Laboratory data

Task: give the experimental result for Bi5Ti3Fe0.5Ni0.5O15 (ceramic, Aurivillius).
Answer: ferroelectric Curie temperature 830 °C

Q: What ferroelectric Curie temperature has been measured for LiTaO3 (R3c, approximate, depends on melt stoichiometry)?
A: 660 °C.

Task: give the experimental result for Sr0.53Ba0.47Nb2O6 (ceramic, tungsten bronze, textured 82%, RTGG).
Answer: ferroelectric Curie temperature 148 °C

Q: What ferroelectric Curie temperature has been measured for (PbSc0.5Nb0.5O3)0.57(PbTiO3)0.43 (approximate, morphotropic phase boundary composition)?
A: 250 °C.

Q: What ferroelectric Curie temperature has been measured for BaTiO3 (ceramic, 1.0 wt% Ho additive)?
A: 128 °C.

Task: give the experimental result for Ba0.95Ca0.05Ti0.92Sn0.08O3 (ceramic, O-T phase boundary).
Answer: ferroelectric Curie temperature 62 °C

Q: What ferroelectric Curie temperature has been measured for Bi4Ti3O12 (orthorhombic Aurivillius)?
A: 675 °C.

Q: What ferroelectric Curie temperature has been measured for Ba0.91Ca0.09TiO3 (ceramic, 3 at.% Li-doped, at 100 kHz, on heating, approximate)?
A: 130 °C.

Q: What ferroelectric Curie temperature has been measured for Pb(Mg0.2467Nb0.4933Ti0.26)O3?
A: 122 °C.

Q: What ferroelectric Curie temperature has been measured for Bi3.96Ce0.04Ti2.94W0.03Ta0.03O12 (ceramic)?
A: 650 °C.

Q: What ferroelectric Curie temperature has been measured for BaZr0.05Ti0.95O3?
A: 110 °C.

Q: What ferroelectric Curie temperature has been measured for LiH3(SeO3)2 (extrapolated to 1 bar from high pressure; melts before reaching it)?
A: 147 °C.

Task: give the experimental result for Pb1.05Ti0.05Nb1.95O6 (ceramic, orthorhombic, 91.2% dense).
Answer: ferroelectric Curie temperature 537 °C

Task: give the experimental result for Ba0.95Ca0.05Ti0.95Sn0.05O3 (ceramic, prepared by conventional ball milling).
Answer: ferroelectric Curie temperature 75 °C

Q: What ferroelectric Curie temperature has been measured for KNb0.45Ta0.55O3?
A: 50 °C.

Q: What ferroelectric Curie temperature has been measured for LiNbO3 (near-stoichiometric crystal)?
A: 1190 °C.